Reported measurements

compound	refractive index (experimental)
AgCl (mean over 0.4-20 um)	2